| formula | bond length [Å], measured |
|---|---|
| NiZrH2.7 (filled-up CrB type, oC~19, for Ni-H) | 1.77 |
| TmBa2Cu3O7 (Pmmm, orthorhombic, Cu(2)-O(2) in-plane bond, for Cu-O) | 1.93 |
| Cs2BaFe(CN)6(H2O)2 (P21/c, for Ba-O) | 2.93 |
| BaSrFe4O8 (P-31m, powder, BaCaFe4O8 type, for Fe-O) | 1.83 |
| HCl (Cmc21, α, deuterated, DCl, for D-Cl, 92.4 K) | 1.25 |
| SiO2 (P42/mnm, stishovite (rutile type), apical bond, at 1 atm, for Si-O) | 1.8111 |
| SrSnO3 (perovskite, for Sn-O) | 2.02 |
| VOSO4 (α, short vanadyl V=O bond, for V-O) | 1.63 |
| Cr2Te3 (P-31c, powder, Cr(3) site, shorter of two distances, for Cr-Te, 293 K) | 2.72 |
| UAl8Cu4 (I4/mmm, CeMn4Al8 type, for Al-Al) | 2.689 |
| Ga4GeO8 (C2/m, α, mean in GeO6 octahedron, for Ge-O) | 1.93 |
| CoSbS (Pmn21, marcasite type (costibite), two of three, for Co-S, 298 K) | 2.354 |
| Be (to 6 neighbours in same close-packed layer, for Be-Be, 298 K) | 2.286 |
| Pu (α, mP16, for Pu-Pu, 298 K) | 2.57 |
| Fe75P25 (amorphous, for P-Fe) | 2.38 |
| WCl3 ((W6Cl12)Cl6 cluster, within W6 octahedron, for W-W) | 2.92 |
| Zn (for Zn-Zn) | 2.67 |
| CuPbAsS3 (Pmn21, seligmannite, shortest Pb-S distance, for Pb-S) | 2.791 |
| Xe (Fm-3m, fcc, for Xe-Xe) | 4.3368 |
| Au (for Au-Au) | 2.878 |
| CdSe (hexagonal, for Cd-Se) | 2.63 |
| Cs6Mo24S26 (R-3, within Mo(3) triangle, for Mo-Mo) | 2.663 |
| CuCl2 (equatorial, elongated octahedron, for Cu-Cl) | 2.3 |
| Hf (to 6 neighbours in same close-packed layer, for Hf-Hf, 298 K) | 3.195 |
| Li4Zn1.5SbO6 (C2/m, powder, for Sb-O) | 2 |
| U3Si2 (P4/mbm, U3Si2 type, tetragonal, for U-Si) | 2.9 |
| CoZrF6 (R-3, powder, LiSbF6 type, for Co-F, 50 K) | 2.02 |
| Cs2LuNb6Cl17O (mean, apical (outer) Cl ligand, for Nb-Cl) | 2.693 |
| SnCl2 (shortest of several unequal bonds, for Sn-Cl) | 2.66 |
| Pm (to 6 neighbours in adjacent layers, for Pm-Pm, 298 K) | 3.59 |
| InSb (for In-Sb) | 2.805 |
| Fe3C (cementite, prismatic coordination, for Fe-C) | 2.02 |